According to lab measurements, SiO2 (low quartz (α), for Si-O, 298 K) has a bond length of 1.61 Å.